Measured properties

In the laboratory, Li0.62Ti0.32Fe2.03O4 (Fd-3m, powder, spinel, single-phase refinement, composition from ICP) shows a unit cell of a = 8.331 Å. According to lab measurements, As2O3 (arsenolite) has a unit cell of a = 11.06 Å. In the laboratory, ZrC (Fm-3m, NaCl (B1) type) shows a unit cell of a = 4.695 Å. According to lab measurements, Ca3Co3.9Ru0.1O9 (ceramic, misfit-layered, b2 of two misfit sublattices, nominal composition) has a unit cell of b = 2.807 Å. In the laboratory, K2Fe(SO4)2(H2O)4 (mereiterite) shows a unit cell of a = 11.841 Å, b = 9.553 Å, c = 9.942 Å. In the laboratory, BaY2F8 (powder) shows a unit cell of a = 6.979 Å, b = 10.512 Å, c = 4.261 Å. According to lab measurements, Cu0.255Zn0.745 (Pm-3m, δ, 873 K) has a unit cell of a = 2.995 Å. In the laboratory, FeSn (P63/mmc, γ, NiAs type, 298 K) shows a unit cell of c = 5.244 Å. In the laboratory, CoTe (P63/mmc, B8) shows a unit cell of a = 3.88 Å, c = 5.37 Å. In the laboratory, CaCl2(H2O)2 shows a unit cell of a = 5.893 Å, b = 7.469 Å, c = 12.07 Å. In the laboratory, Er (P63/mmc, hcp, 293 K) shows a unit cell of c = 5.596 Å. According to lab measurements, Pb2U13O41(H2O)12 (vandendriesscheite, natural mineral) has a unit cell of a = 14.05 Å, b = 41.4 Å, c = 14.68 Å.